Measured properties

composition, source, bond length [Å]
"(SeCl3)(AlCl4) (P-1, triclinic, mean, second AlCl4 unit, for Al-Cl)", measured, 2.14
"NaKThF6 (P-3, unshared F, for Th-F)", measured, 2.28
"(NH4)2MnF5 (bridging F, long bond, for Mn-F)", measured, 2.091
"BaF2 (Fm-3m, frankdicksonite, mean over 8-fold cation site, all equal, for Ba-F)", measured, 2.683
"RuS2 (Pa-3, pyrite, for Ru-S)", measured, 2.352
ScCl3 (for Sc-Cl), measured, 2.52
"NiZr (amorphous, for Ni-Ni)", measured, 2.63
"SmF2 (CaF2 type, for Sm-F)", measured, 2.542
"Bi1.8Ce0.2Mo3O12 (powder, ordered defect scheelite, Mo(2)-O(9) bond, for Mo-O)", measured, 1.68
"ZrCl2 (CdX2 type (layered), for Zr-Cl)", measured, 2.6
"K3Mn(CN)6 (P21/c, MDO2 monoclinic, Mn-C(2), middle of three, for Mn-C)", measured, 1.998
"Lu3Al5O12 (Al(2) site, for Al-O)", measured, 1.76
"Ca2(SiO3OH)(OH) (α-C2SH, average over silicate tetrahedra, for Si-O)", measured, 1.641
"PuNi2 (Fd-3m, Cu2Mg type, for Pu-Pu)", measured, 3.092
"Ca6(Si2O7)(SiO4)(OH)2 (dellaite, average over Ca coordination polyhedra, for Ca-O)", measured, 2.432
"YPtAs (P63/mmc, hP12-YPtAs type, for Y-As)", measured, 3.059